Ba₈Sn₄S₁₅ is a semiconductor whose gap is 2.31 eV. What is the gap of Cu₂BaSnS₄? It is 1.95 eV. For BaZnSnSe₄, the gap is 1.88 eV. K₂Ag₂SnS₄ (Eg = 2.66 eV) is a semiconductor.